Measured properties

## WOCl4 (298 K)
Experimental results
heat capacity: 146 J/(mol K)

## Cr (Im-3m, bcc, 293 K)
Experimental results
heat capacity: 23.93 J/(mol K)

## Cu (fcc, oxygen-free copper, 293 K)
Experimental results
heat capacity: 24.5 J/(mol K)

## Ni (mean over range, 273 to 373 K)
Experimental results
heat capacity: 26.4 J/(mol K)

## TeBr4 (298.15 K)
Experimental results
heat capacity: 129.6 J/(mol K)

## NaCl (Fm-3m)
Experimental results
heat capacity: 50.84 J/(mol K)

## UB4 (298 K)
Experimental results
heat capacity: 78.91 J/(mol K)

## (NH4)2SO4 (mean over the temperature range, 286 to 318 K)
Experimental results
heat capacity: 194 J/(mol K)

## Dy (hexagonal close-packed, 273 K)
Experimental results
heat capacity: 28.1 J/(mol K)

## PbS (galena, 298 K)
Experimental results
heat capacity: 49.48 J/(mol K)

## Al2O3 (R-3c, corundum (ruby), Cr-doped (ruby))
Experimental results
heat capacity: 73.5 J/(mol K)

## ZnS (cubic, 300 K)
Experimental results
heat capacity: 45.8 J/(mol K)

## Gd3Sc2Ga3O12
Experimental results
heat capacity: 434 J/(mol K)

## Cu0.979Sn0.021 (298 K)
Experimental results
heat capacity: 23.8 J/(mol K)

## Rb2U4O11 (extrapolated from fit to higher-temperature enthalpy increments, 298.15 K)
Experimental results
heat capacity: 353 J/(mol K)

## Zn3P2 (300 K)
Experimental results
heat capacity: 120.2 J/(mol K)